{"formula": "Y3Fe5O12 (Ia-3d, garnet, 298 K)", "source": "lab-measured", "unit cell": "a = 12.36 Å"}
{"formula": "Ba(Sc0.5Sb0.5)O3 (cubic perovskite)", "source": "lab-measured", "unit cell": "a = 8.197 Å"}
{"formula": "MnNi (P4/mmm, CuAu I type (L1_0), primitive tetragonal cell)", "source": "lab-measured", "unit cell": "a = 2.632 Å"}
{"formula": "Na2GeS3 (monoclinic)", "source": "lab-measured", "unit cell": "c = 5.77 Å"}